Measured properties

As measured, KMg3AlSi3O10F2 (fluor-phlogopite, synthetic mica) is found to have a static permittivity of 6.3. As measured, MgTiO3 (film, at 1 MHz, electrophoretic thick film, sintered) is found to have a static permittivity of 18.3. Ba0.54Sr0.46Ti0.9Ga0.05Ta0.05O3 (ceramic, cubic perovskite solid solution, at 1.73 GHz, 82% dense) was studied experimentally, and its static permittivity equals 592.4. MgCr2O4 (Fd-3m, spinel) was studied experimentally, and its static permittivity equals 10. As measured, Pb1.05Ti0.05Nb1.95O6 (ceramic, orthorhombic, poled ceramic, eps33, 91.2% dense, 298 K) is found to have a static permittivity of 165. As measured, Ta2O5 (film, anodic oxide, dynamic (not steady-state) dielectric constant) is found to have a static permittivity of 27.6. As measured, Ca3ZnTa2O9 (complex perovskite, at microwave frequency) is found to have a static permittivity of 25. As measured, Ar (solid, 20 K) is found to have a static permittivity of 1.63. As measured, Ba4SrNb4O15 (ceramic, at 4.7 GHz) is found to have a static permittivity of 48. LiTaO3 (along c) was studied experimentally, and its static permittivity equals 43.7. As measured, Ba4Nd9.333Ti16Ga2.667O54 (ceramic, orthorhombic tungsten bronze, at microwave frequency) is found to have a static permittivity of 70.3. BaTi0.95Fe0.05O3 (ceramic, at 4 GHz, oxygen deficient) was studied experimentally, and its static permittivity equals 82.1.